compound & method & quadrupole splitting [mm/s] \\
\hline
RbFeF3 (for Fe, 98.4 K) & experiment & 0.064 \\